When Ni3Al is measured, the elastic constant C44 is 124 GPa.

Researchers measured Gd3Ga5O12 (garnet, 293 K) and found that its elastic constant C44 is 90.3 GPa.